Laboratory data

composition, source, electronic permittivity
"InAs (F-43m, zincblende)", measured, 12.25
"CuInSe2 (I-42d, chalcopyrite)", measured, 9
NaI, measured, 2.91
AlAs (listed as refractive index squared), measured, 8.16
NaI (square of refractive index), measured, 2.91
"CaWO4 (I41/a, along c)", measured, 3.5
Ti2O3 (along c), measured, 27.7
"TiO2 (P42/mnm, rutile, along c)", measured, 7.2
"CuGeO3 (axis labelled x in source, along x)", measured, 3.5
"InSb (F-43m, zinc blende, 300 K)", measured, 15.7
"Se (amorphous, square of refractive index)", measured, 5.95
"RbCl (Fm-3m, NaCl structure, square of refractive index)", measured, 2.19